Measured properties

According to lab measurements, Pt0.903Mo0.097 has a melting point of 1788 °C.
According to lab measurements, Y has a melting point of 1520 °C.
In the laboratory, CsPbI3 (α) shows a melting point of 476 °C.
In the laboratory, BaBr2 shows a melting point of 846.8 °C.
In the laboratory, K2SiO3 shows a melting point of 976 °C.
According to lab measurements, MgTiO3 (approximate) has a melting point of 1630 °C.
In the laboratory, Hg2Cl2 (under pressure) shows a melting point of 543 °C.
In the laboratory, Pb3Si2O7 (approximate) shows a melting point of 715 °C.
In the laboratory, ReF6 shows a melting point of 19 °C.
According to lab measurements, HoBr3 (rhombohedral) has a melting point of 919 °C.
According to lab measurements, U0.823Zr0.177Al2 (Fd-3m, MgCu2 type (C15), solidus) has a melting point of 1570 °C.
According to lab measurements, LiAlSi2O6 has a melting point of 1421 °C.
In the laboratory, Ga39Na22 (congruent) shows a melting point of 556 °C.
According to lab measurements, Cl2 (solid) has a melting point of -102.4 °C.
In the laboratory, RbO2 shows a melting point of 412 °C.
In the laboratory, ICl (β) shows a melting point of 13.92 °C.